Reported measurements

According to lab measurements, Ta (at 589 nm, bcc) has a refractive index of 2.05. According to lab measurements, LiNbO3 (at THz frequencies, near-stoichiometric) has a refractive index of 4.96. In the laboratory, CuFe2(AsO4)2(OH)2(H2O)4 (P21/c, at 589 nm, arthurite, greatest principal value) shows a refractive index of 1.806. In the laboratory, PbO (P4/nmm, at 589 nm, litharge, in the basal plane) shows a refractive index of 2.65. According to lab measurements, LiRbB4O7 (at 633 nm, greatest principal value, 298 K) has a refractive index of 1.5425. According to lab measurements, Si (zero-frequency limit, electronic part only, 298 K) has a refractive index of 3.42. According to lab measurements, Mg (at 589.3 nm, massive metal) has a refractive index of 0.37. According to lab measurements, ZnAl2O4 (at 589 nm, gahnite (spinel), natural mineral) has a refractive index of 1.805. According to lab measurements, ZnO (P63mc, at 800 nm, wurtzite, along c) has a refractive index of 1.97. According to lab measurements, Al2SiO4F2 (at 589 nm, topaz, least principal value) has a refractive index of 1.62. In the laboratory, CuCl (at 589 nm, nantokite) shows a refractive index of 1.93. According to lab measurements, Y2O3 (at 4850 nm) has a refractive index of 1.843. In the laboratory, SiO2 (quartz, single value for birefringent gem) shows a refractive index of 1.55. In the laboratory, Ba6Ti2Nb8O30 (at 643.8 nm, tetragonal tungsten bronze, along c) shows a refractive index of 2.276. In the laboratory, K2SeO4 (at 434 nm, orthorhombic, least principal value) shows a refractive index of 1.5478. According to lab measurements, KF(HF)2 (at 589 nm, least principal value) has a refractive index of 1.305.